Experimental results

formula, source, Néel temperature [K]
Tb0.95Y0.05 (extrapolated to 1 bar from high-pressure data), measured, 219
"Dy (P63/mmc, hcp, antiferromagnetic between 85 and 179 K)", measured, 179
"Rb2NiF4 (I4/mmm, tetragonal)", measured, 91
"ErFe8.2Mn3.8 (I4/mmm, ThMn12 type, Mn-Mn order, coexists with ferromagnetic order, in 50 Oe)", measured, 142
LaErO3, measured, 2.4
RbMnF3 (perovskite), measured, 83
Fe3Al2(SiO4)3 (almandine garnet), measured, 7.5
"Pr0.5Sr0.5MnO3 (approximate, A-type antiferromagnetic order)", measured, 130
MnF3, measured, 45
"ErP (Fm-3m, film, NaCl type, 11 nm epitaxial layer on GaInP(001))", measured, 3.5
MnCr2S4 (NiAs type), measured, 70
CsMnCl3, measured, 67